composition & method & Vickers hardness [GPa] \\
\hline
SiO2 (ultrahigh-pressure polymorph of quartz) & experiment & 33 \\
SiC (ceramic, hot-pressed) & experiment & 19 \\
Ti2O3 (rhombohedral) & experiment & 9.8 \\